Experimental results

As measured, Sb (film, at 6000 nm, evaporated) is found to have an extinction coefficient of 4.

Ag (film, at 633 nm) was studied experimentally, and its extinction coefficient equals 4.3.

Cr (film, at 500 nm) was studied experimentally, and its extinction coefficient equals 4.11.

Cu (film, at 1690 nm) was studied experimentally, and its extinction coefficient equals 9.96.

Sn (at 546.1 nm, bulk solid) was studied experimentally, and its extinction coefficient equals 4.2.

As measured, Ag (film, at 200 nm) is found to have an extinction coefficient of 1.23.

Sb (at 633 nm) was studied experimentally, and its extinction coefficient equals 4.

Ag (film, at 2000 nm) was studied experimentally, and its extinction coefficient equals 14.4.

InAs (at 43860 nm) was studied experimentally, and its extinction coefficient equals 5.6.

As measured, Co (at 1240 nm) is found to have an extinction coefficient of 5.86.

V (at 9000 nm, bulk sample) was studied experimentally, and its extinction coefficient equals 22.8.

As measured, In (film, at 1600 nm, 295 K) is found to have an extinction coefficient of 11.8.